Band gap
- Mo5Ge3: 0 eV
- Cu2SrGeS4: 2.8 eV